Experimental results

Q: What density has been measured for NaAlSi2O6(H2O) (analcime, given as specific gravity)?
A: 2.27 g/cm³.

Task: give the experimental result for Na3Sb (P63/mmc, hexagonal, calculated from X-ray cell).
Answer: density 2.68 g/cm³

Task: give the experimental result for Ag2F (hexagonal).
Answer: density 8.57 g/cm³

Q: What density has been measured for AgI (298 K)?
A: 5.67 g/cm³.

Task: give the experimental result for Ti2O3 (hexagonal).
Answer: density 4.6 g/cm³

Task: give the experimental result for NH4I.
Answer: density 2.44 g/cm³

Task: give the experimental result for KBr (873 K).
Answer: density 2.51 g/cm³

Q: What density has been measured for RuO2 (P42/mnm, rutile)?
A: 7.1 g/cm³.

Task: give the experimental result for Ba3GeO5 (tetragonal).
Answer: density 5.79 g/cm³

Task: give the experimental result for SiO2 (γ-tridymite, low-temperature orthorhombic form, 293 K).
Answer: density 2.31 g/cm³

Task: give the experimental result for Cu0.854Zn0.146 (polycrystal, α (fcc), nominal composition, converted from wt% Zn).
Answer: density 8.8 g/cm³

Task: give the experimental result for HoBr3 (R-3, FeCl3 type).
Answer: density 4.86 g/cm³

Q: What density has been measured for Sr4Sn2Se10 (orthorhombic, 200 K)?
A: 5.34 g/cm³.

Task: give the experimental result for Cu2HgSnTe4 (tetragonal, calculated from lattice parameters).
Answer: density 6.81 g/cm³

Q: What density has been measured for Eu (cubic)?
A: 5.2434 g/cm³.

Q: What density has been measured for VB (orthorhombic, theoretical density)?
A: 5.6 g/cm³.

Task: give the experimental result for Be3Al2Si6O18 (beryl, purest synthetic, low alkali).
Answer: density 2.65 g/cm³

Q: What density has been measured for Zn(CN)2 (P-43m, C3, cubic)?
A: 1.852 g/cm³.

Q: What density has been measured for Rh2O3 (R-3c, D5_1 type)?
A: 8.2 g/cm³.

Q: What density has been measured for Ag (solid at the melting point)?
A: 9.7 g/cm³.

Q: What density has been measured for RbAl(SO4)2(H2O)12 (alum)?
A: 1.852 g/cm³.

Task: give the experimental result for CaMoO4 (powellite).
Answer: density 4.22 g/cm³

Q: What density has been measured for Al6Si2O13 (ceramic, mullite)?
A: 3.15 g/cm³.

Task: give the experimental result for V3B4 (Immm, D7b, orthorhombic, calculated from the unit cell).
Answer: density 5.44 g/cm³

Q: What density has been measured for SiO2 (amorphous, fibre, 50 um diameter)?
A: 2.2 g/cm³.

Task: give the experimental result for Ba(Y0.67U0.33)O3 (perovskite-type).
Answer: density 6.523 g/cm³

Q: What density has been measured for NiCl2?
A: 3.6 g/cm³.

Task: give the experimental result for Ce (printed as specific gravity).
Answer: density 6.8 g/cm³

Q: What density has been measured for Bi0.95Eu0.05FeO3 (ceramic, X-ray density, nominal composition, minor impurity phases present)?
A: 8.367 g/cm³.

Q: What density has been measured for WAl5?
A: 5.742 g/cm³.

Q: What density has been measured for VSi2 (hP9)?
A: 4.63 g/cm³.

Q: What density has been measured for Na2CO3(H2O)10 (natron)?
A: 1.46 g/cm³.